formula, source, melting point [°C]
AgSbS2, measured, 512
Be (hexagonal), measured, 1280
Pt2Si (β), measured, 1100
"Bi2Sr2CaCu2O8 (film, Bi-2212, partial melting, DTA peak, thick film on silver, cation ratio 2.09:2.03:0.78:2.11, in 10% O2/90% Ar)", measured, 878
BiCl3, measured, 230
Cu (technical-grade copper), measured, 1080
CsLiBr2 (incongruent), measured, 300
FeS, measured, 1210